Laboratory data

composition, source, heat capacity [J/(mol K)]
ZnFe2O4 (298.15 K), lab-measured, 138
"Sn (β, mean over 0-100 C, 273 to 373 K)", lab-measured, 26
"Si3N4 (ceramic, pressureless sintered, density 3.08 g/cm3)", lab-measured, 111
BeO, lab-measured, 25
Li (323 K), lab-measured, 24
BaTiO3, lab-measured, 110
V5Si3 (298 K), lab-measured, 204
Cr3Si (298.15 K), lab-measured, 90